Reported measurements

| formula | linear thermal expansion coefficient [10⁻⁶/K], measured |
|---|---|
| MgO (ceramic, purity above 99%, typical catalogue value, 273 to 1273 K) | 13.5 |
| AlN (ceramic, 313 to 673 K) | 4.45 |
| Pb0.88La0.08Ti0.98Mn0.02O3 (ceramic, perovskite) | -0.6 |
| CsBr (293 K) | 46.8 |
| LiAlSi2O6 (β-spodumene, 298 K) | 0.75 |
| CaF2 (Fm-3m, powder, fluorite, 573 K) | 22.81 |
| Cs (bcc, 294 K) | 97.2 |
| P (white, mean value, solid below melting point) | 124 |
| NaClO3 (373 K) | 48.8 |
| Al2O3 (ceramic, 99% pure, 298 to 973 K) | 7.8 |
| Al2O3 (along c, 100 to 273 K) | 3.01 |
| GaAs (F-43m, zincblende, 598 K) | 6.8 |